| composition | linear thermal expansion coefficient [10⁻⁶/K], measured |
|---|---|
| Gd3Sc2Ga3O12 (Nd-doped) | 7.5 |
| Ru (along a, 400 K) | 6.1 |
| Sr3B2SiO8 (powder, along c, 923 K) | 5.2 |
| Ag (mean, within about 25-1000 C) | 19 |
| ThO2 | 9.5 |
| SiO2 (amorphous, mean over range, 273 to 1273 K) | 0.5 |
| AgBr | 35 |
| Al6Si2O13 (ceramic, mullite) | 5.7 |
| Mg2Al4Si5O18 (powder, cordierite, mean linear, relatively pure natural cordierite prefired at 1100 C, 293 to 373 K) | 0.6 |
| LaNbO4 (C2/c, fergusonite, undoped, from unit cell expansion, 298 to 773 K) | 17 |
| Co (hcp) | 13 |
| NiTi (Pm-3m, austenite (B2), near-equiatomic shape-memory alloy) | 10 |
| Y (in the basal plane, 600 K) | 5.6 |
| SiO2 (polycrystal, β-quartz (low-temperature, trigonal), mean over directions, 273 to 373 K) | 12 |
| U3Si2 (298.15 to 1473.15 K) | 15 |
| Ti (commercially pure) | 8.8 |
| NaI (Fm-3m, 300 K) | 45 |
| Co (500 K) | 15 |
| SrF2 (cubic) | 18 |
| Co (200 K) | 12 |
| BaPrCo2O6 (oxygen-deficient (O6-δ), average including chemical expansion, 298 to 1073 K) | 25 |
| Os (hexagonal, in the basal plane, 298 K) | 3.9 |
| SiC (ceramic, hot-pressed with sintering aids, near fully dense, 293 to 1273 K) | 4.6 |
| Al2TiO5 (ceramic, 293 to 1273 K) | 0.2 |
| P2O5 (amorphous, glass, value read from graph, 323 to 623 K) | 14 |
| Mo | 4.1 |
| Hg (solid, in the basal plane) | 38 |
| AgTlTe2 | 13 |
| CaZrO3 (film, cubic, flame-sprayed coating, 5.7% porosity, 294 to 1373 K) | 8.3 |
| Al2O3 (R-3c, α, 298 to 1273 K) | 8.3 |
| SiO2 (polycrystal, cristobalite, 293 to 373 K) | 12 |
| TiN (1000 K) | 10 |